The band gap of lanthanum tribromide is 5.3 eV.

With a band gap of 4.5 eV, cadmium bromide is a wide-gap material.